The band-gap energy is 10.4 eV for LiSrAlF6 and 0 eV for Au5Al2.